[measured] CaF2: Poisson's ratio = 0.28
[measured] KI (Fm-3m): Poisson's ratio = 0.3
[measured] Cu (298 K): Poisson's ratio = 0.308
[measured] Sb (polycrystal, rhombohedral, derived from measured elastic moduli): Poisson's ratio = 0.33
[measured] Y3Fe5O12 (garnet, Hill average of single-crystal stiffnesses, 296 K): Poisson's ratio = 0.292
[measured] C (Fd-3m, diamond, from Voigt-averaged single-crystal constants): Poisson's ratio = 0.068
[measured] Mo (Im-3m, polycrystal, bcc): Poisson's ratio = 0.295
[measured] Al70.4Pd21.2Mn8.4 (quasicrystal): Poisson's ratio = 0.256